Measured properties

Q: What melting point has been measured for MoSi2 (I4/mmm, tetragonal)?
A: 2030 °C.

Q: What melting point has been measured for NbN (cubic)?
A: 2580 °C.

Task: give the experimental result for LiBO2(H2O)8 (congruent, octahydrate).
Answer: melting point 47 °C

Task: give the experimental result for CsHF2.
Answer: melting point 160 °C

Q: What melting point has been measured for Mg2Si (Fm-3m, fluorite, congruent)?
A: 1080 °C.

Task: give the experimental result for NaFeO2.
Answer: melting point 1350 °C

Task: give the experimental result for RbSn2Cl5.
Answer: melting point 231 °C

Task: give the experimental result for V2O5 (approximate).
Answer: melting point 690 °C

Task: give the experimental result for SrCl2.
Answer: melting point 868 °C

Q: What melting point has been measured for Li2Cl(OH) (incongruent)?
A: 285 °C.

Task: give the experimental result for (Bi2O3)13(Cr2O3)2.
Answer: melting point 930 °C

Task: give the experimental result for CoCl2 (CdCl2 type).
Answer: melting point 735 °C

Q: What melting point has been measured for TbB2 (hexagonal)?
A: 2100 °C.

Task: give the experimental result for Ba2Na(NbO3)5.
Answer: melting point 1440 °C

Task: give the experimental result for FeS.
Answer: melting point 1170 °C

Q: What melting point has been measured for Y2O3 (Ia-3, bixbyite)?
A: 2410 °C.